Experimental results

Q: What melting point has been measured for Cu2O (Pn-3m, cuprite)?
A: 1240 °C.

Task: give the experimental result for TiC (Fm-3m, NaCl type).
Answer: melting point 3000 °C

Q: What melting point has been measured for Mo (powder, purity above 99%)?
A: 2610 °C.

Q: What melting point has been measured for SbCl3?
A: 73 °C.

Q: What melting point has been measured for S (S12 rings)?
A: 148 °C.

Q: What melting point has been measured for Re (P63/mmc, hcp)?
A: 3160 °C.

Q: What melting point has been measured for Ca2P2O7 (α)?
A: 1350 °C.

Q: What melting point has been measured for FeBr2?
A: 688 °C.

Task: give the experimental result for V (Im-3m, bcc, approximate).
Answer: melting point 1900 °C

Q: What melting point has been measured for Tc (P63/mmc, A3)?
A: 2170 °C.

Task: give the experimental result for La3Sb2.
Answer: melting point 1690 °C

Q: What melting point has been measured for Mo2Re3?
A: 2600 °C.